[measured] Al2O3 (sapphire, approximate, measured 60 degrees from c axis): Knoop hardness = 3000 kgf/mm²
[measured] AgCl (face centered cubic): Knoop hardness = 9.5 kgf/mm²
[measured] Nb0.8Ti0.2 (annealed 12 h at 1500 C, aged at 300 C): Knoop hardness = 330 kgf/mm²
[measured] CaF2 (Fm-3m, (001) face, fluorite, along [110]): Knoop hardness = 157 kgf/mm²